Values from experiment

According to lab measurements, Tb3Fe5O12 (Ia-3d, garnet, shorter of two R-O distances, for Tb-O, 673 K) has a bond length of 2.4 Å.
According to lab measurements, TiCl4(POCl3) (Pbca, chlorine-bridged dimer, Ti to phosphoryl oxygen, for Ti-O) has a bond length of 2.1 Å.
According to lab measurements, BaCe0.9Eu0.1O2.95 (Pnma, polycrystal, orthorhombic perovskite, Pmcn, shortest Ce/Eu-O2 distance, mixed Ce/Eu site, for Ce-O) has a bond length of 2.2 Å.
In the laboratory, BNS2Cl6 (P21/c, S1-N bond in cation, for S-N) shows a bond length of 1.5 Å.
In the laboratory, Ba2BiYO6 (Fm-3m, ordered perovskite, for Bi-O) shows a bond length of 2.1 Å.
According to lab measurements, GeO2 (quartz, for Ge-O) has a bond length of 1.7 Å.
In the laboratory, FeO (Fm-3m, rock-salt (wustite), iron-deficient, for Fe-O) shows a bond length of 2.1 Å.
According to lab measurements, AgBr (6-coordinated, for Ag-Br) has a bond length of 2.9 Å.
According to lab measurements, Mo2As3 (mC20, As(3) pairs, for As-As) has a bond length of 2.4 Å.
According to lab measurements, Cu2.94Mo6S8 (R-3, rhombohedral, shortest distance from M atom in site 1, for Cu-S) has a bond length of 2.3 Å.
According to lab measurements, H2O (P63/mmc, ice Ih, for O-O, 110 K) has a bond length of 2.8 Å.
According to lab measurements, VSe (NiAs type, for V-Se) has a bond length of 2.5 Å.